Values from experiment

- Pt (99.9% Pt, 1173 K): Vickers hardness (experimental) 23 kgf/mm²
- CrB (load 0.05 kgf): Vickers hardness (experimental) 2140 kgf/mm²
- WC (ceramic, HV10 load, high-pressure spark plasma sintered at 1400 C): Vickers hardness (experimental) 2721 kgf/mm²
- Rh0.322Pt0.678 (80 mass% Pt, HV 5): Vickers hardness (experimental) 123 kgf/mm²
- V0.927Ga0.073 (polycrystal, swaged and annealed, 140 ppm C): Vickers hardness (experimental) 179 kgf/mm²
- CuO (tenorite): Vickers hardness (experimental) 236 kgf/mm²
- Si3N4 (ceramic, commercial bearing-type ball): Vickers hardness (experimental) 1600 kgf/mm²
- FeAl3: Vickers hardness (experimental) 730 kgf/mm²
- PuCo3 (PuNi3 type): Vickers hardness (experimental) 420 kgf/mm²
- Au (film, as-electroplated bump before annealing, 25 gf load): Vickers hardness (experimental) 130 kgf/mm²
- Sn (average microhardness): Vickers hardness (experimental) 9 kgf/mm²
- Ti70Cu20Si10 (amorphous, melt-quenched amorphous alloy): Vickers hardness (experimental) 510 kgf/mm²
- Nd (α, as-cast, 298 K): Vickers hardness (experimental) 35 kgf/mm²
- TiN (Fm-3m, film, NaCl structure, PACVD at 550 °C, chlorine-containing, 0.05 N load): Vickers hardness (experimental) 2360 kgf/mm²
- PuSn3: Vickers hardness (experimental) 130 kgf/mm²
- Au (298 K): Vickers hardness (experimental) 22 kgf/mm²